composition	optical gap (experimental) [eV]
CuInGeSe4 (298 K)	1.26
ZnO (film, 1.9e+19 carriers per cm³, n-type, 0.7 at% Cl, optical spectroscopy)	3.37
ZnSe (pure, absorption edge)	2.68
LiNbO3 (film, sputtered film after thermal annealing, highest value reached, optical absorption edge)	4.4
(LaCo)0.05(NaNb)0.95O3 (powder, direct transition fit, UV-visible absorption)	2.65
V2O5 (orthorhombic, E parallel c, extrapolated to 0 K, along c, 0 K)	2.49
Si (amorphous, film, hydrogenated (a-Si:H), 76 nm film on (111) crystalline Si, ellipsometry)	1.61
Cs3Bi2I6Br3	2.05
Bi4Ti2.8V0.2O12 (Aea2, powder, Aurivillius, VO2 impurity present, nominal composition, diffuse reflectance, 298 K)	2.71
Ga2O3 (β, absorption edge, E parallel to [001], along [001])	4.56
LiNbO3 (absorption edge, E parallel to c, polarised optical absorption, along c)	3.83
SnO2 (film, 2.5% Mg-doped, spin-coated, transmission Tauc plot)	3.76
SrSe (Fm-3m, NaCl type, absorption edge, 300 K)	3.73
CdS (film, cubic, direct, layer in ZnS/CdS bilayer on glass, Tauc plot)	2.56
SiO0.99N0.28H0.31 (amorphous, film, PECVD film deposited at 320 C, optical absorption)	3.0
Si (Fd-3m, diamond, 297 K)	1.1